In the laboratory, LiNbO3 (at 632.8 nm, r33, unclamped, near-stoichiometric Li/Nb=0.99) shows a Pockels coefficient of 38.3 pm/V.
In the laboratory, BaTiO3 (at 632.8 nm, 4mm, r51, unclamped) shows a Pockels coefficient of 1300 pm/V.
According to lab measurements, CdS (at 10600 nm, hexagonal (6mm), r13) has a Pockels coefficient of 2.45 pm/V.
According to lab measurements, BaTiO3 (at 633 nm, effective rc = r33-(n1/n3)^3 r13, clamped) has a Pockels coefficient of 19 pm/V.
In the laboratory, Bi4Ge3O12 (at 632.8 nm, r41, unclamped) shows a Pockels coefficient of 0.96 pm/V.
According to lab measurements, RbTiOPO4 (orthorhombic, r33, y-cut) has a Pockels coefficient of 38.5 pm/V.
In the laboratory, Li2B4O7 (at 633 nm, r51, unclamped) shows a Pockels coefficient of -0.11 pm/V.
According to lab measurements, CdTe (at 27950 nm, r41, unclamped) has a Pockels coefficient of 5.04 pm/V.
According to lab measurements, GaAs (at 10600 nm, r41, unclamped, 298 K) has a Pockels coefficient of -1.6 pm/V.
According to lab measurements, KH2PO4 (at 633 nm, tetragonal paraelectric, r41, unclamped, 298 K) has a Pockels coefficient of 8.7 pm/V.
In the laboratory, LiNbO3 (at 630 nm, r42 = r51, low frequency) shows a Pockels coefficient of 33 pm/V.
According to lab measurements, LiNbO3 (at 633 nm, r22 unclamped, absolute value, congruent, undoped, 298 K) has a Pockels coefficient of 6.6 pm/V.